Laboratory data

When Tb2O3 is measured, the melting point is 2390 °C.
Researchers measured Sb (freezing point) and found that its melting point is 632 °C.